What is the bandgap of LiI? It is 6.1 eV.

The conduction band of Tl₄CdI₆ lies 2.8 eV above its valence band.